Reported measurements

compound, source, activation energy of diffusion [kcal/mol]
"Al (polycrystal, for Nd, 723 to 903 K)", measured, 25
"Ni (for Ni, 1253 to 1673 K)", measured, 67.97
"Ti (Im-3m, β, for Nb, 1673 to 1923 K)", measured, 57.2
"Al (interdiffusion, 1.0 at.% Ag, for Ag, 773 to 868 K)", measured, 29.5